Reported measurements

[experimental] CuS (at 589 nm, covellite, in the basal plane): reflectance = 4.5 %
[experimental] AuAgTe4 (at 540 nm, sylvanite, maximum): reflectance = 61 %
[experimental] Rh (film, at 650 nm, freshly deposited film, 298 K): reflectance = 80 %
[experimental] Ag (at 500 nm): reflectance = 93 %
[experimental] Pd4Sb3 (at 546 nm, ungavaite, R2, in air): reflectance = 56 %
[experimental] Ag2S (acanthite, white-light average, not a single wavelength): reflectance = 32 %
[experimental] FeCr2O4 (chromite, visible light): reflectance = 12 %
[experimental] Cu (film, at 650 nm, freshly evaporated mirror coating): reflectance = 97 %
[experimental] Si (at 532 nm, 300 K): reflectance = 37 %
[experimental] FeSe2 (Pnnm, at 640 nm, ferroselite, R2, higher of two polarisations): reflectance = 57 %
[experimental] CaCO3 (at 33000 nm, calcite, in the basal plane): reflectance = 64 %
[experimental] Pd3Pb2 (P63/mmc, at 440 nm, plumbopalladinite, NiAs type, Rg, greater principal reflectance, natural mineral): reflectance = 50 %